Laboratory data

composition, source, density [g/cm³]
"IBr (orthorhombic, 279 K)", measured, 4.416
"Al2SiO4F2 (Pnma, topaz, 299 K)", measured, 3.563
"LiNbO3 (stoichiometric composition, 298 K)", measured, 4.635
Pb(ClO3)2(H2O), measured, 4.037